Laboratory data

Experiments find that NbSi2 (film, approximate, thin film) has a resistivity of 50 μΩ cm.